Experimental results

[lab-measured] BaMnF4 (orthorhombic): unit cell = a = 4.22 Å
[lab-measured] CaMoO4 (I41/a, scheelite type): unit cell = a = 5.22 Å, c = 11.43 Å
[lab-measured] FePd3 (Pm-3m, cP4, L1_2 type): unit cell = a = 3.85 Å
[lab-measured] Ni10P3Sn5 (T3, triclinic Ni10P3Sn5 type): unit cell = b = 8.4 Å
[lab-measured] CuGaSe2 (I-42d, chalcopyrite): unit cell = a = 5.61 Å, c = 10.99 Å
[lab-measured] Rb2NaMnF6 (I4/mmm, tetragonal distorted elpasolite): unit cell = c = 8.66 Å
[lab-measured] U3O8 (α, body-centred orthorhombic): unit cell = c = 4.14 Å
[lab-measured] La0.7Ca0.3Fe0.7Mn0.3O3 (cubic): unit cell = a = 3.88 Å
[lab-measured] MgGa0.4Fe1.6O4 (Fd-3m, polycrystal, spinel, quenched): unit cell = a = 8.33 Å
[lab-measured] NbH0.85 (β, orthorhombic (distorted bcc)): unit cell = a = 4.85 Å, b = 4.85 Å, c = 3.38 Å
[lab-measured] Yb (β (bcc), 1071 K): unit cell = a = 4.44 Å
[lab-measured] Rb6P6O18(H2O)6 (triclinic): unit cell = a = 9.66 Å, b = 9.64 Å, c = 8.7 Å
[lab-measured] ZrF4 (monoclinic, body-centred I2/c setting): unit cell = a = 9.57 Å, b = 9.89 Å, c = 7.66 Å
[lab-measured] Ba8Pt4Er3O17.5 (Pm-3m): unit cell = a = 8.34 Å
[lab-measured] NaAl11O17 (β-alumina, hexagonal): unit cell = a = 5.58 Å, c = 22.45 Å
[lab-measured] CeAs (Fm-3m, NaCl type): unit cell = a = 6.07 Å